Reported measurements

[measured] NdMnSi (P4/nmm, PbFCl type): magnetic order = antiferromagnetic
[measured] MnPt: magnetic order = antiferromagnetic
[measured] Sn0.9911Mn0.0089Te (Fm-3m, 1e+21 carriers per cm³, NaCl type, p-type, Sn-rich solid solution): magnetic order = ferromagnetic
[measured] NiS2 (Pa-3, pyrite, weak ferromagnetic component below 30 K): magnetic order = antiferromagnetic
[measured] SrFe2As2 (Fe sublattice, spin-density wave): magnetic order = antiferromagnetic
[measured] MnS2: magnetic order = antiferromagnetic
[measured] NH4NiF3 (6H): magnetic order = ferrimagnetic
[measured] (MnCl)LaNb2O7 (polycrystal): magnetic order = antiferromagnetic
[measured] Tm (antiphase domains, 4 moments up and 3 down, 4.2 K): magnetic order = ferrimagnetic
[measured] CdCr2O4 (spinel, incommensurate helical, tetragonally distorted below TN): magnetic order = antiferromagnetic
[measured] FeCo2O4 (Fd-3m, spinel): magnetic order = ferrimagnetic
[measured] Er0.088Ho0.912Rh4B4: magnetic order = ferromagnetic
[measured] Y2.6Sm0.4Ga1.2Fe3.8O12 (Ia-3d, garnet): magnetic order = ferrimagnetic
[measured] Dy (collinear, below the helical antiferromagnetic range): magnetic order = ferromagnetic
[measured] NaNiF3: magnetic order = antiferromagnetic
[measured] La0.45Sr0.55MnO3 (perovskite): magnetic order = antiferromagnetic